## K0.47Na0.53NbO3 ([001]C-poled)
Measured results
piezoelectric coefficient e33: 11.1 C/m²

## (Pb0.85Nd0.10)(Ti0.99Mn0.01)O3 (ceramic, poled, 298 K)
Measured results
piezoelectric coefficient e33: 8.83 C/m²

## LiGaO2 (orthorhombic)
Measured results
piezoelectric coefficient e33: 0.88 C/m²

## (PbMg0.3333Nb0.6667O3)0.67(PbTiO3)0.33 (poled, small signal)
Measured results
piezoelectric coefficient e33: 20.4 C/m²

## LiTaO3 (trigonal)
Measured results
piezoelectric coefficient e33: 1.9 C/m²

## Ba0.917Ca0.083TiO3 (ceramic, poled, 298 K)
Measured results
piezoelectric coefficient e33: 13.5 C/m²

## Ba2NaNb5O15 (296 K)
Measured results
piezoelectric coefficient e33: 4.3 C/m²

## BaTiO3 (ceramic, poled, transversely isotropic)
Measured results
piezoelectric coefficient e33: 18.6 C/m²

## ZnO
Measured results
piezoelectric coefficient e33: 0.96 C/m²

## AlN (P63mc, wurtzite)
Measured results
piezoelectric coefficient e33: 1.34 C/m²

## LiTaO3
Measured results
piezoelectric coefficient e33: 1.71 C/m²

## ZnO (hexagonal)
Measured results
piezoelectric coefficient e33: 1.14 C/m²